Reported measurements

When Ba2Nb5O9 (P4/mmm) is measured, the unit cell is a = 4.172 Å, c = 12.24 Å. Researchers measured Zn2GaTe3Br (cubic) and found that its unit cell is a = 6.02 Å. When Bi12GeO20 is measured, the unit cell is a = 10.146 Å. Researchers measured MgC0.8(Ni0.99Fe0.01)3 (powder, cubic MgCNi3 type, 298 K) and found that its unit cell is a = 3.79 Å.